Laboratory data

compound	isomer shift (experimental) [mm/s]
Nd2Fe17N2.6 (18h site, relative to room-temperature alpha-iron, for Fe, 85 K)	0.2
BaFeSi4O10 (gillespite, relative to iron metal; square planar Fe2+ site, for Fe)	0.75
EuCoO3 (perovskite, relative to SmF3 source, for Eu, 298 K)	0.73
InSb (relative to Ni21Sn2B6 (Sb121) source, for Sb, 80 K)	-1.7